Values from experiment

| formula | saturation moment per atom [μB], experimental |
|---|---|
| SmFe10V2 (I4/mmm, ThMn12 type, 293 K) | 0.89 |
| Fe0.8Rh0.2 | 2.4 |
| Y2Co17 (0 K) | 1.5 |
| Fe (bcc, derived from saturation magnetisation) | 2.2 |
| YCo9.5V2.5 (I4/mmm, ThMn12 type, 77 K) | 0.35 |
| LaFeO3 (Pnma, orthorhombic perovskite, weak ferromagnetic moment of canted antiferromagnet) | 0.0088 |
| Np3As4 | 0.57 |
| Co2Mn0.6Ti0.4Si (low temperature compared to Tc) | 0.95 |
| TmIr2 (Fd-3m, MgCu2 type, 0 K) | 1 |
| CoMnSb (Fm-3m, Fm-3m superstructure of C1b, stoichiometric bulk sample) | 1.3 |
| Cu2MnIn (moment attributed to Mn, 0 K) | 1 |
| Li0.3Zn0.4Fe2.3O4 | 0.63 |
| CoFe0.8Ga1.2O4 (spinel, quenched) | 0.43 |
| CoCr2O4 | 0.013 |
| MnSi (field-induced ferromagnetic state, helical in zero field, 0 K) | 0.2 |
| Co2FeAl (Fm-3m, L2_1) | 1.2 |
| EuS (extrapolated to 0 K, 0 K) | 3.5 |
| ErAl1.77Ni0.23 | 2.5 |
| YNi3 (amorphous, film, nominal composition, sputtered, 4.2 K) | 0.03 |
| Ni81Fe19 | 1 |
| CuRhMnO4 (spinel, 4.2 K) | 0.34 |
| Fe (bcc) | 2.2 |
| Ni | 0.62 |
| Co3Hf (Fd-3m, C15) | 0.09 |